Reported measurements

| formula | monoclinic angle β [°], experimental |
|---|---|
| Ca3Mg(SiO4)2 (merwinite) | 91.9 |
| Y3Fe27.4V1.6 (Nd3(Fe,Ti)29 type) | 97 |
| Ce2(OH)4SO4(H2O)2 (powder, sample contained 28% CeO2 impurity) | 90.445 |
| Mo2.065S3 (monoclinic average subcell of twinned crystal, true symmetry triclinic, 110 K) | 102.33 |
| (NH4)3Zn2V(PO4)2(HPO4)2 | 121.42 |
| Ni3.3Te2 (monoclinic) | 91.2 |
| NH4HgCl(SCN)2 | 100.72 |
| (PbS)1.18(TiS2)2 (monoclinic misfit layer, PbS sublattice) | 93.74 |
| Pb(SeO3)2 (monoclinic) | 110.1 |
| KFe3(PO2(OH)2)6(PO3OH)2(H2O)4 (haigerachite) | 90.85 |
| Cu2P3I2 | 116.38 |
| Na2Y2TeB2O10 | 104.26 |
| CaSO4(H2O)2 (gypsum, 298 K) | 113.83 |
| Sm2(SO4)3(H2O)8 (alternative monoclinic cell setting, beta near 118 deg) | 117.5 |
| NaAl(WO4)2 | 90.2 |
| Ag2S (β, monoclinic) | 99.61 |
| Ca2SiO4 (larnite) | 94.55 |
| Bi2GeO5 | 90.01 |
| Na3CuF6 (cryolite type) | 90.1 |
| K2.38Sb3.62Ti0.38O11 | 110.48 |
| KAl2(AlSi3O10)(OH)2 (muscovite) | 95.5 |
| FeAl2(SO4)4(H2O)22 (halotrichite) | 100.3 |
| ZrMo2O8 (powder, monoclinic) | 122.15 |
| Pu (α, monoclinic, 293 K) | 101.74 |
| Na3AlF6 (α, cryolite) | 90.2 |
| Pb5CuCl4(SeO3)4 (sarrabusite) | 102 |
| Nd2(OH)4SO4(H2O)2 (powder) | 90.296 |
| Na0.5Ca0.5Al0.5Mg0.5Si2O6 (omphacite) | 106.9 |
| Mg2Al9O7(SiO4)4(OH) | 90 |
| K4Nb6Cl18 | 115 |
| Ga2S3 (γ, monoclinic) | 121.22 |
| Ni50.4Mn29.4Ga20.2 (polycrystal, 7M martensite, melt-spun fibre, ordering heat-treated, 298 K) | 93.5 |